[measured] Na2Fe(CN)5(NO)(H2O)2 (Pnnm, Fe to nitrosyl N, for Fe-N): bond length = 1.6 Å
[measured] ZrO2 (Fm-3m, cubic, for Zr-O): bond length = 2.2 Å
[measured] MoAs (metal-metal distance in metal atom chains, for Mo-Mo): bond length = 2.9 Å
[measured] Fe0.5Ni0.5Sb2 (Pnnm, marcasite/loellingite type, for Sb-Sb, 298 K): bond length = 2.9 Å
[measured] Ga2Te5 (I4/m, tetragonal, for Ga-Te): bond length = 2.6 Å
[measured] Fe (Im-3m, α, bcc, for Fe-Fe): bond length = 2.5 Å
[measured] PrFeO3 (Pnma, shortest rare earth-O distance, for Pr-O): bond length = 2.4 Å
[measured] FeP4 (monoclinic, average, P atoms with two P neighbours, for P-P): bond length = 2.2 Å
[measured] Al2SiO4F1.8(OH)0.2 (triclinic topaz, mean of second of four non-equivalent SiO4 tetrahedra, for Si-O): bond length = 1.6 Å
[measured] Na3As (P63/mmc, Na3As type, for Na-As): bond length = 2.9 Å
[measured] KOsNCl4(H2O)2 (Cmc21, Cl(2) site, for Os-Cl): bond length = 2.3 Å
[measured] KF (Fm-3m, NaCl type (B1), for K-F): bond length = 2.7 Å
[measured] TaSe3 (P21/m, TaSe3 type, monoclinic, shortest of several Ta-Se distances, Ta II-Se(3), for Ta-Se): bond length = 2.6 Å
[measured] AgCl (for Ag-Cl): bond length = 2.8 Å
[measured] Yb3Al5O12 (Al(2) site, for Al-O): bond length = 1.8 Å
[measured] CuPrO2 (R-3m, delafossite, for Pr-O): bond length = 2.4 Å
[measured] Sb2.5C60 (P-3, shortest Sb-C contact, for Sb-C): bond length = 2.6 Å
[measured] MgSe (for Mg-Se): bond length = 2.7 Å
[measured] Fe (bcc, for Fe-Fe, 293 K): bond length = 2.5 Å
[measured] Mo6S8 (R-3, rhombohedral, shortest intracluster distance, within Mo3 triangle, for Mo-Mo): bond length = 2.7 Å
[measured] Al2SiO4F1.8(OH)0.2 (triclinic topaz, hydroxyl bond at the O/F(8) site, for O-H): bond length = 0.97 Å
[measured] Pa (I4/mmm, α-Pa type, for Pa-Pa): bond length = 3.2 Å
[measured] CaCO3 (P63/mmc, vaterite, for C-O): bond length = 1.3 Å
[measured] Hg2(NO3)2(H2O)2 (monoclinic, to water oxygen, for Hg-O): bond length = 2.1 Å